Laboratory data

Researchers measured NiCO3 (anhydrous) and found that its density is 4.4 g/cm³.

When AlO(OH) (boehmite) is measured, the density is 3 g/cm³.

Researchers measured Mo2C (hexagonal (L'3)) and found that its density is 9.2 g/cm³.

When PuS (face-centered cubic) is measured, the density is 11 g/cm³.

When HIO3 (orthorhombic, 273 K) is measured, the density is 4.6 g/cm³.

When FeV2O4 (Fd-3m, spinel) is measured, the density is 4.9 g/cm³.

When CaSe is measured, the density is 3.8 g/cm³.

When RbHf2(PO4)3 (directly measured density) is measured, the density is 4.6 g/cm³.